Experimental results

composition & method & activation energy of diffusion [kJ/mol] \\
\hline
NiCr2O4 (polycrystal, for Ni, 1133 to 1550 K) & experiment & 256.7 \\
Ni0.674Cr0.326 (for Ni, 1223 to 1573 K) & experiment & 236.1 \\
Ni0.887Cr0.111Mn0.002 (for Cr, 1373 to 1533 K) & experiment & 278.4 \\
Ti (alpha, for Co, along c, 875 to 1135 K) & experiment & 114 \\